Experimental results

Researchers measured NaH2AsO4(H2O) (298 K) and found that its density is 2530 kg/m³.

When CuAl2O4 (Fd-3m, 293 K) is measured, the density is 4530 kg/m³.

Researchers measured Zn(CN)2 (298 K) and found that its density is 1850 kg/m³.

Researchers measured PbO (yellow, 298 K) and found that its density is 9640 kg/m³.